Measured properties

Ca3MgSi2O8 (298 K) | experimental | volume thermal expansion coefficient 29 10⁻⁶/K
Al (solid at melting point) | experimental | volume thermal expansion coefficient 99 10⁻⁶/K
Fe (273 to 373 K) | experimental | volume thermal expansion coefficient 36 10⁻⁶/K
AlPO4 (C2221, low cristobalite, orthorhombic, mean below transition to cubic phase) | experimental | volume thermal expansion coefficient 99.8 10⁻⁶/K
Al (298 K) | experimental | volume thermal expansion coefficient 70.8 10⁻⁶/K
Ca2Al2SiO7 (gehlenite, 300 K) | experimental | volume thermal expansion coefficient 24 10⁻⁶/K
NaF (194 to 273 K) | experimental | volume thermal expansion coefficient 98 10⁻⁶/K
Sn (I41/amd, β (white tin, tetragonal), 373 K) | experimental | volume thermal expansion coefficient 71.4 10⁻⁶/K